Measured properties

- Pt0.798Ir0.202 (liquidus, 20 wt% Ir): melting point (measured) 1830 °C
- KPbCl3 (incongruent): melting point (measured) 426 °C
- NH4HSO4 (orthorhombic): melting point (measured) 146.9 °C
- Bi: melting point (measured) 271.3 °C
- KHSO4 (approximate): melting point (measured) 200 °C
- Li: melting point (measured) 178.8 °C
- BaF2 (Fm-3m, fluorite): melting point (measured) 1353 °C
- Cr3C2: melting point (measured) 1850 °C
- In2Se3 (congruent): melting point (measured) 900 °C
- TlGe2Se3 (incongruent): melting point (measured) 437 °C
- NaClO4 (orthorhombic, melt decomposes): melting point (measured) 482 °C
- Cr3C2 (orthorhombic): melting point (measured) 1750 °C
- Cu (rounded to nearest 10 C): melting point (measured) 1080 °C
- PuB6 (cubic): melting point (measured) 2100 °C
- N2O5 (solid): melting point (measured) 40.7 °C
- PtSn2 (incongruent): melting point (measured) 746 °C